- Mg2SiO4 (olivine, for Ni, 1422 to 1507 K): activation energy of diffusion (lab-measured) 2 eV
- CaF2 (high-temperature region, for Ar): activation energy of diffusion (lab-measured) 3 eV